Measured properties

composition & method & melting point [°C] \\
\hline
PbBr2 & experiment & 375 \\